{"formula": "AlN (Fm-3m, rock-salt, high-pressure phase, zero-pressure value)", "source": "measured", "bulk modulus [GPa]": 221}